Measurements on ZrBe13 (mean, 80-1800 F, 300 to 1255 K) yield a linear thermal expansion coefficient of 15.5 10⁻⁶/K.

By experiment, one obtains for SiC (ceramic, α, sintered) a linear thermal expansion coefficient of 4.02 10⁻⁶/K.

Measurements on CaCO3 (R-3c, calcite, along c) yield a linear thermal expansion coefficient of 26.2 10⁻⁶/K.

By experiment, one obtains for Ba0.6Sr0.4Co0.8Fe0.2O3 (oxygen-deficient (O3-delta), may include chemical expansion, 298 to 1123 K) a linear thermal expansion coefficient of 19.6 10⁻⁶/K.